[lab-measured] Fe58Co7Ni7Zr8B20 (amorphous): saturation magnetisation = 0.98 T
[lab-measured] MgFe2O4 (saturation 4piMs of ferrite sample): saturation magnetisation = 0.09 T
[lab-measured] Ba4Zn2Fe36O60 (U-type hexagonal ferrite, 293 K): saturation magnetisation = 0.371 T
[lab-measured] GdCo5: saturation magnetisation = 0.363 T